Mo5Si3 (P63/mcm, Mn5Si3 type, stabilised with traces of carbon) by measurement -> unit cell a = 7.27 Å, c = 4.992 Å
CdTe (F-43m, film, zincblende, as-deposited, strained, Te excess) by measurement -> unit cell a = 6.479 Å